[lab-measured] Mn13SbSi2O24 (P31m, långbanite): unit cell = a = 11.563 Å, c = 11.1 Å
[lab-measured] NiFe0.5Cr1.5O4 (Fd-3m, powder, spinel): unit cell = a = 8.305 Å